Reported measurements

compound	Pockels coefficient (experimental) [pm/V]
LiNbO3 (at 630 nm, r13, 298 K)	9.6
InP (F-43m, at 1064 nm, zincblende, r41, clamped (constant strain))	-1.3
Ba2NaNb5O15 (at 633 nm, mm2, r23)	13
LiNbO3 (at 633 nm, r22, unclamped, absolute value, congruent, 1.5 mol% ZrO2, 298 K)	6
LiNbO3 (at 633 nm, r13, clamped (high frequency))	8.6
ZnS (cubic -43m, r41)	2
LiTaO3 (ferroelectric, 3m, r13, clamped)	7
Ca2Nb2O7 (at 633 nm, r32, clamped, near 60 MHz)	6.4
Ba2NaNb5O15 (r51, unclamped (low frequency), 298 K)	90
CuCl (at 633 nm, cubic, r41, low frequency (unclamped))	3.6
ZnO (at 400 nm, r51, 295 K)	-3.1
InP (F-43m, at 1064 nm, zincblende, r41, unclamped)	-1.3